Measured properties

ZrC (298 K) | measured | formation enthalpy -202 kJ/mol